Values from experiment

Measurements on SrCl2(H2O)6 (trigonal) yield a density of 1.93 g/cm³.
By experiment, one obtains for Ga8Sb7Te8Cl29 (monoclinic, calculated from X-ray cell, 123 K) a density of 3.6 g/cm³.
By experiment, one obtains for Mo (bc cubic, 293 K) a density of 10.2 g/cm³.
By experiment, one obtains for ThOF2 a density of 9.1 g/cm³.
Measurements on Ba(Ca0.5Mo0.5)O3 (perovskite-type) yield a density of 5.769 g/cm³.
By experiment, one obtains for SmBa2SbO6 (Fm-3m) a density of 6.901 g/cm³.
Measurements on Cs4GeP4S12 (monoclinic, calculated from X-ray cell) yield a density of 2.969 g/cm³.
Measurements on Se (α monoclinic, red, 293 K) yield a density of 4.48 g/cm³.
Measurements on Dy3Ga5O12 (Ia-3d, garnet) yield a density of 7.25 g/cm³.
Measurements on Y3Fe5O12 (cubic, 298 K) yield a density of 5.17 g/cm³.
Measurements on K2SiF6 yield a density of 2.66 g/cm³.
Measurements on CaCO3 (vaterite) yield a density of 2.64 g/cm³.
By experiment, one obtains for Nd(BrO3)3(H2O)9 (P63mc) a density of 2.79 g/cm³.
Measurements on Lu3Al5O12 (Ia-3d, garnet, Pr-doped) yield a density of 6.67 g/cm³.
Measurements on Ag (fibre) yield a density of 10.5 g/cm³.
By experiment, one obtains for Sb2Te3 a density of 6.488 g/cm³.
Measurements on Li2MnSnS4 (α, orthorhombic, calculated from X-ray cell) yield a density of 2.981 g/cm³.
Measurements on B4C (ceramic, specific gravity) yield a density of 2.51 g/cm³.
By experiment, one obtains for Pb6Bi2S9 (heyrovskyite) a density of 7.216 g/cm³.
Measurements on Pb3Si2O7 (barysilite) yield a density of 6.707 g/cm³.
Measurements on K2PtBr6 (Fm-3m) yield a density of 4.66 g/cm³.
By experiment, one obtains for Mg3Al2Si3O12 (Ia-3d, garnet) a density of 3.582 g/cm³.
Measurements on Al39.6O59.7Cr0.7 (amorphous, film, as-deposited by electron-beam evaporation) yield a density of 2.8 g/cm³.
Measurements on AuSn (P63/mmc, NiAs type) yield a density of 11.6 g/cm³.
By experiment, one obtains for C (graphite, full (theoretical) density) a density of 2.26 g/cm³.
Measurements on MnO2 (pyrolusite, specific gravity) yield a density of 5.026 g/cm³.
Measurements on CuI (578 K) yield a density of 5.565 g/cm³.
Measurements on BaTb2S4 (Pnma, CaFe2O4 type) yield a density of 5.32 g/cm³.
Measurements on BaAl2Si2O8 (celsian) yield a density of 3.4 g/cm³.
Measurements on Co (printed as specific gravity) yield a density of 8.8 g/cm³.
Measurements on Sr2MnGe2OS6 (tetragonal, calculated from lattice parameters) yield a density of 3.45 g/cm³.
By experiment, one obtains for Ag2MoO4 a density of 6.18 g/cm³.